Forbidden gap
- EuTe: 2.0 eV
- EuO: 1.12 eV